RhMo is metallic, so its band gap is 0 eV. Another example is Mo₆S₃Br₆, with a band gap of around 1.64 eV. The band gap in molybdenum trioxide amounts to 3.0 eV. What is the band gap of AgMo₆S₈? It has none, as it is a metal.